Reported measurements

Q: What unit cell has been measured for V?
A: a = 3.03 Å.

Task: give the experimental result for Eu2O3 (Ia-3, D5_3 (bixbyite type)).
Answer: unit cell a = 10.86 Å

Task: give the experimental result for Ni5P4 (P63mc, Ni5P4 type).
Answer: unit cell c = 11.03 Å

Q: What unit cell has been measured for KC24 (stage 2, three-layer repeat)?
A: c = 26.25 Å.

Task: give the experimental result for Ba0.6Sr0.4Fe10MnTiO19 (P63/mmc, powder, M-type hexaferrite, milled 50 h, calcined at 1000 C, 75-100 nm grains).
Answer: unit cell a = 5.9 Å, c = 23.17 Å

Task: give the experimental result for Co2.68Fe0.32Sn2S2 (trigonal).
Answer: unit cell a = 5.37 Å, c = 13.2 Å

Task: give the experimental result for BN (orthorhombic E-BN).
Answer: unit cell a = 8.6 Å, b = 7.74 Å, c = 6.35 Å

Task: give the experimental result for C60 (Pa-3, simple cubic, 170 K).
Answer: unit cell a = 14.07 Å

Task: give the experimental result for CrOBr (FeOCl type).
Answer: unit cell a = 3.86 Å, b = 3.23 Å

Task: give the experimental result for Co2.61Fe0.39Sn2S2 (trigonal).
Answer: unit cell a = 5.37 Å, c = 13.2 Å

Task: give the experimental result for Ga(OH)3 (sohngeite).
Answer: unit cell a = 7.49 Å, b = 7.44 Å, c = 7.5 Å

Task: give the experimental result for Cu2.1Mn0.9SnSe4 (tetragonal).
Answer: unit cell a = 5.76 Å, c = 11.37 Å